[experimental] Al (at 700 nm, mainly polished surfaces, 298 K): reflectance = 87 %
[experimental] Bi4TeS2 (R-3m, at 400 nm, joséite, R2, higher of two polarisations, natural mineral): reflectance = 58.6 %